{"formula": "HfO2 (amorphous, film, approximate value)", "source": "experimental", "static permittivity": 25}
{"formula": "Ca5Nb2Ti0.2Zr0.8O12 (ceramic, at 4.4 GHz)", "source": "experimental", "static permittivity": 34}
{"formula": "S (orthorhombic, at about 100 MHz, along a)", "source": "experimental", "static permittivity": 3.62}
{"formula": "NH4H2PO4 (tetragonal paraelectric, along a, 293 K)", "source": "experimental", "static permittivity": 57.6}
{"formula": "Al2O3 (R-3c, corundum, synthetic sapphire, along c, 298 K)", "source": "experimental", "static permittivity": 11}
{"formula": "BaSO4 (principal axis II)", "source": "experimental", "static permittivity": 12.25}
{"formula": "LiTaO3 (doped with 0.02 wt% Fe, along c)", "source": "experimental", "static permittivity": 43}
{"formula": "SiO2 (α-quartz, constant strain (clamped), along c)", "source": "experimental", "static permittivity": 4.63}